- Na (Im-3m, bcc): transverse speed of sound (lab-measured) 1620 m/s
- Al (approximate, rounded value): transverse speed of sound (lab-measured) 3000 m/s
- TiO2 (P42/mnm, rutile, polarised [001], from elastic constants and density, along [110]): transverse speed of sound (lab-measured) 5420 m/s
- Mg (polycrystal, hcp): transverse speed of sound (lab-measured) 3150 m/s
- Ti: transverse speed of sound (lab-measured) 2920 m/s
- Y3Al5O12 (along [100]): transverse speed of sound (lab-measured) 5000 m/s
- Ta (polycrystal): transverse speed of sound (lab-measured) 2040 m/s
- Cu (along [100]): transverse speed of sound (lab-measured) 2900 m/s
- Al (polarised along [1-10], along [110]): transverse speed of sound (lab-measured) 2940 m/s
- TeO2 (slow shear mode, along [110]): transverse speed of sound (lab-measured) 616 m/s
- Pb(Mg0.3333Nb0.6667)0.7Ti0.3O3 (after DC poling, along plate thickness, polarised along plate length): transverse speed of sound (lab-measured) 2900 m/s
- Al2O3 (sapphire, along c): transverse speed of sound (lab-measured) 6040 m/s
- PbS (along [100]): transverse speed of sound (lab-measured) 1820 m/s
- (SnS)1.2(TiS2)2 (polycrystal, VT1 mode, governed by interlayer bonding, textured polycrystal, in the basal plane): transverse speed of sound (lab-measured) 1580 m/s
- Ce (γ): transverse speed of sound (lab-measured) 1230 m/s
- Ca: transverse speed of sound (lab-measured) 2210 m/s
- AgBiS2 (Fm-3m, cation-disordered rock salt cubic): transverse speed of sound (lab-measured) 1480 m/s
- TiS2 (polycrystal, VT1 mode, governed by interlayer bonding, textured polycrystal, in the basal plane): transverse speed of sound (lab-measured) 2800 m/s
- K0.47Na0.53NbO3 ([001]C-poled, polarised perpendicular to poling (c66), along [100]): transverse speed of sound (lab-measured) 4030 m/s
- NaCN (Fm-3m, cubic, NaCl type (NaCN I), slow transverse mode, along [110], 473 K): transverse speed of sound (lab-measured) 1070 m/s
- (Pb(In0.5Nb0.5)O3)0.27(Pb(Mg0.3333Nb0.6667)O3)0.40(PbTiO3)0.33 ([001]c-poled, c44D mode, along [100]): transverse speed of sound (lab-measured) 2960 m/s
- KAl2(AlSi3O10)(OH)2 (muscovite, isotropic average, natural mineral): transverse speed of sound (lab-measured) 3360 m/s
- Gd9.33(SiO4)6O2 (P63/m, oxyapatite): transverse speed of sound (lab-measured) 2960 m/s
- LaB6 (polarization [1-10], along [110], 300 K): transverse speed of sound (lab-measured) 6830 m/s